Laboratory data

Task: give the experimental result for Fe2SiO4 (at 589 nm, fayalite, middle principal value).
Answer: refractive index 1.87

Q: What refractive index has been measured for LiIO3 (at 633 nm, in the basal plane)?
A: 1.88.